{"formula": "CoCr0.25Ga0.75 (quenched, 0 K)", "source": "measured", "saturation moment per atom [μB]": 0.35}
{"formula": "Ni (net of 3d spin, 3d orbital and 4s parts)", "source": "measured", "saturation moment per atom [μB]": 0.606}
{"formula": "Sr2CrReO6 (film, on SrTiO3, approximate, antisite defects below 20%)", "source": "measured", "saturation moment per atom [μB]": 0.08}
{"formula": "Mn1.75Zn0.25SnO4 (Fd-3m, spinel, average Mn valence 2.1, 0 K)", "source": "measured", "saturation moment per atom [μB]": 0.0714}